Measured properties

- La1.85Sr0.15CuO4 (polycrystal, low-temperature limit, approximate, calorimetric): Debye temperature (lab-measured) 440 K
- HgTe (limit T to 0 K, elastic): Debye temperature (lab-measured) 143 K
- ZnSiAs2 (I-42d, chalcopyrite, extrapolated to 0 K, calorimetric): Debye temperature (lab-measured) 347 K
- Rh17S15 (Pm-3m, miassite, calorimetric): Debye temperature (lab-measured) 456 K
- InP (calorimetric, 300 K): Debye temperature (lab-measured) 422 K
- Ti50Be40Zr10 (amorphous): Debye temperature (lab-measured) 425 K
- Yb (β, calorimetric, 0 K): Debye temperature (lab-measured) 109 K
- Np (determined at low temperature): Debye temperature (lab-measured) 188 K